[lab-measured] CaI2 (P-3m1, 298.15 K): standard entropy = 145.3 J/(mol K)
[lab-measured] Fe3O4 (magnetite, α, 298 K): standard entropy = 146.4 J/(mol K)